Measurements on HgBa2Ca2Cu3O8 (Hg-1223, underdoped) yield a superconducting temperature of 120 K.

By experiment, one obtains for La5B2C6 a superconducting temperature of 6.9 K.

By experiment, one obtains for RhPb1.9 a superconducting temperature of 1.32 K.

By experiment, one obtains for Ti0.49V0.5Mo0.01 (polycrystal, β, as-cast) a superconducting temperature of 6.9 K.

Measurements on Y0.7Gd0.3Ba2Cu3O6.68 (polycrystal, orthorhombic) yield a superconducting temperature of 80.5 K.

By experiment, one obtains for Tl1.1Ba2Ca0.9Cu2.1O7.1 (P4/mmm, tetragonal Tl-1212) a superconducting temperature of 80 K.

By experiment, one obtains for FeSe (film, surface layer electron-doped by deposited K, optimal doping) a superconducting temperature of 46 K.

Measurements on Bi2Sr2CaCu2O8 (Bi 2212) yield a superconducting temperature of 85 K.

Measurements on Nb0.50Zr0.40Hf0.10 (bcc β solid solution, cold-worked wire, nominal composition) yield a superconducting temperature of 10.1 K.

Measurements on Nb0.9Rh0.1 yield a superconducting temperature of 2.8 K.

By experiment, one obtains for Tc (bulk, at one atmosphere) a superconducting temperature of 8.2 K.

By experiment, one obtains for V3Ge a superconducting temperature of 6.01 K.

Measurements on Tl2Ba2Ca2Cu3O10 (I4/mmm, Tl-2223, oxygen content 10-delta) yield a superconducting temperature of 125 K.

Measurements on V3Sn (Pm-3n, β-W type) yield a superconducting temperature of 6 K.

By experiment, one obtains for Er1.2Mo6Se8 a superconducting temperature of 6 K.

By experiment, one obtains for TlBa2CaCu2O7 (Tl-1212, nominal formula, oxygen content slightly off-stoichiometric (y unspecified)) a superconducting temperature of 80 K.

By experiment, one obtains for YBa1.93Sr0.07Cu3O6.92 a superconducting temperature of 91 K.

Measurements on CoSi2 (film, buried layer in Si, ion-beam synthesised) yield a superconducting temperature of 1.3 K.

Measurements on HgSn yield a superconducting temperature of 4.2 K.

Measurements on PRuZr (C37) yield a superconducting temperature of 3.46 K.

Measurements on La1.85Sr0.15Cu0.97Ni0.03O4 (onset, oxygen content 4-y) yield a superconducting temperature of 17 K.

Measurements on YBa1.2Sr0.8Cu3O6.9 (oxygen content approximate (6+d, d about 0.9)) yield a superconducting temperature of 84 K.

Measurements on TmBa2Cu3O7 (orthorhombic Y123 type, oxygen content 7-x) yield a superconducting temperature of 92.5 K.

Measurements on Ir4Si10Y5 (tP38 (Co4Sc5Si10 type)) yield a superconducting temperature of 3.1 K.